In the laboratory, SiC (cubic, beta, 298.15 K) shows a formation enthalpy of -65 kJ/mol.
According to lab measurements, Hg2(NO3)2(H2O)2 (298 K) has a formation enthalpy of -868 kJ/mol.
In the laboratory, Sb2O3 (orthorhombic, 298 K) shows a formation enthalpy of -705 kJ/mol.
In the laboratory, Au3Cu (298 K) shows a formation enthalpy of -16 kJ/mol.